{"formula": "MnAl(PO3OH)2(OH)(H2O)6 (sinkankasite, triclinic)", "source": "experimental", "unit cell": "a = 9.59 Å"}